Values from experiment

Experiment gives ZnO (film, 5% Al doped, transmittance fit) an optical gap of 3.32 eV.

Experiments find that PbS (edge taken at absorption coefficient about 100 cm-1, low resolution, optical transmission, 298 K) has an optical gap of 0.39 eV.

Experiment gives CdSe (film, direct, sputtered, annealed at 300 C, transmittance Tauc plot) an optical gap of 1.64 eV.

Experiments find that ZrS2 (edge at absorption coefficient 1.5e3 cm-1, optical absorption) has an optical gap of 1.94 eV.

Experiment gives TlS (R-3m, TlS II, α-NaFeO2 type, metastable high-pressure phase, measured at ambient pressure; approximate, ±0.1 eV, optical absorption, 298 K) an optical gap of 1.0 eV.

Experiments find that Zn0.98Mg0.02O (film, 86 and 149 nm thick films, Tauc plot) has an optical gap of 3.31 eV.

Experiments find that As2Se2Te (amorphous, photon energy where absorption coefficient is about 8 cm-1, optical transmission, 298 K) has an optical gap of 1.0 eV.

Experiments find that Cu2Te (approximate value, optical) has an optical gap of 1.04 eV.

Experiments find that Ag2In2SiS6 (at fixed absorption level 300 cm-1, optical transmission, 300 K) has an optical gap of 2.0 eV.

Experiment gives PtS (298 K) an optical gap of 0.8 eV.

Experiments find that CdTe (film, cubic, CdCl2 treated (CCT), 5 ppm I in bath, optical absorption, 298 K) has an optical gap of 1.48 eV.

Experiments find that SnO2 (P42/mnm, film, rutile, undoped, chemical bath deposited, annealed 500 °C) has an optical gap of 3.63 eV.

Experiments find that ZnO (P63mc, film, wurtzite, electrodeposited, annealed at 300 C, optical transmittance) has an optical gap of 3.36 eV.

Experiment gives CuInSe2 (film, direct, p-type, approximate value, optical absorption Tauc plot) an optical gap of 0.9 eV.

Experiments find that Zn0.7Mg0.3O (P63mc, film, wurtzite, 300 K) has an optical gap of 4.12 eV.

Experiments find that La0.8Ca0.2Cr0.87Co0.1Fe0.03O3 (direct, UV-vis absorption) has an optical gap of 2.4 eV.

Experiments find that CdGa2Se4 (parallel orientation) has an optical gap of 2.63 eV.

Experiments find that TiO2 (P42/mnm, rutile, approximate) has an optical gap of 3.0 eV.

Experiment gives InP (film, 6.1e+18 carriers per cm³, n-type, Se-doped, Burstein-Moss shifted photoluminescence edge, photoluminescence edge, 300 K) an optical gap of 1.36 eV.

Experiment gives InBi0.025As0.105Sb0.870 (film, on GaAs, low-energy absorption tail, optical absorption fit, 298 K) an optical gap of 0.11 eV.

Experiment gives SbSI (light polarised perpendicular to spontaneous polarisation, optical absorption, in the basal plane) an optical gap of 1.95 eV.

Experiment gives EuS (Fm-3m, NaCl type, onset of absorption, approximate, bulk powder or single crystal, optical absorption) an optical gap of 1.65 eV.

Experiment gives Cu2FeSnS4 (I-42m, film, stannite, sol-gel with monoethanolamine stabilizer, sulfurized, UV-Vis Tauc plot) an optical gap of 1.3 eV.

Experiments find that OsSi2 (Cmce, film, β-FeSi2 type, direct, nanocrystalline strained film annealed at 700 C, optical absorption) has an optical gap of 0.74 eV.

Experiments find that CdS (from absorption edge at 520 nm) has an optical gap of 2.4 eV.

Experiments find that In2O3 (film, direct, Zn-doped, 1 at.% Zn/In in solution, Tauc plot) has an optical gap of 3.51 eV.

Experiments find that ZnO (P63mc, film, wurtzite, direct, Tauc plot) has an optical gap of 3.38 eV.

Experiments find that ZnO (film, n-type, approximate value) has an optical gap of 3.3 eV.

Experiments find that As5Ge35S60 (amorphous, film, as-deposited, normal-incidence evaporation, Tauc plot) has an optical gap of 2.05 eV.

Experiments find that ZnS (powder, direct-gap Tauc plot, hydrothermal microspheres, UV-vis diffuse reflectance) has an optical gap of 3.39 eV.

Experiments find that GaP (film, microcrystalline, 50 nm thick, grown at 380 C, optical absorption) has an optical gap of 2.2 eV.

Experiment gives AlN (film, pulsed laser deposited) an optical gap of 5.7 eV.